Values from experiment

| formula | electron mass [m_e], lab-measured |
|---|---|
| Hg0.85Cd0.15Te (2.4e+18 carriers per cm³, at Fermi level, degenerate n-type, 4 K) | 0.047 |
| HgTe (4.7e+17 carriers per cm³, at Fermi level, degenerate n-type, 4 K) | 0.035 |
| Cu2O | 1 |
| PbTe (band curvature mass, longitudinal, 298 K) | 0.21 |
| ZnS (P63mc, wurtzite, along c) | 0.28 |
| GaP (cubic, X valley, above the saddle point, longitudinal, 4.2 K) | 2.2 |
| GaAs (film, 30 K) | 0.065 |
| Ba8Cu4.92Si5.92Ge34.57Sn0.41 (Pm-3n, polycrystal, 9.6e+19 carriers per cm³, type-I clathrate, n-type, derived from transport measurements, 300 K) | 1.38 |